The bandgap is 0 eV for Rh₃Te₄, 0 eV for Mo0.8Rh0.2, 0 eV for Ge₁₀Lu₅Rh₄ and 0 eV for Pb₂Rh.